Laboratory data

[lab-measured] GaP (F-43m, zincblende, donor, P site, for Se): defect level below the conduction band = 0.105 eV
[lab-measured] AlAs (F-43m, donor, for Si): defect level below the conduction band = 0.07 eV
[lab-measured] Si (Pt-H1 level, for Pt-H complex): defect level below the conduction band = 0.55 eV
[lab-measured] GaP (isoelectronic electron trap, approximate, for Zn-O nearest-neighbour pair): defect level below the conduction band = 0.3 eV
[lab-measured] GaAs (donor, for C): defect level below the conduction band = 0.0059 eV
[lab-measured] SiC (P63mc, 4H, acceptor, isolated V on Si site, for V): defect level below the conduction band = 0.8 eV
[lab-measured] Si (double donor, neutral centre (0/+), isolated substitutional site, for Se): defect level below the conduction band = 0.307 eV
[lab-measured] Ge (donor, substitutional, ionization energy, for Sb): defect level below the conduction band = 0.0096 eV
[lab-measured] GaAs (for As vacancy-As interstitial pair): defect level below the conduction band = 0.3 eV
[lab-measured] Si (3.4e+16 carriers per cm³, donor, lowered by doping, for P): defect level below the conduction band = 0.0398 eV
[lab-measured] Ge (double acceptor, -/2-, substitutional, enthalpy corrected for capture barrier, for Ti): defect level below the conduction band = 0.201 eV
[lab-measured] Si (for interstitial B-interstitial O pair): defect level below the conduction band = 0.26 eV
[lab-measured] ZnS (Eu2+ to Eu3+ transition, optical ionization energy (includes lattice relaxation, larger than thermal depth), for Eu): defect level below the conduction band = 2.6 eV
[lab-measured] Si (donor, substitutional, dilute limit, for Sb): defect level below the conduction band = 0.039 eV
[lab-measured] CdTe (hydrogenic donor, infinite dilution, for Al): defect level below the conduction band = 0.014 eV
[lab-measured] Si (donor, interstitial, for Hf): defect level below the conduction band = 0.4 eV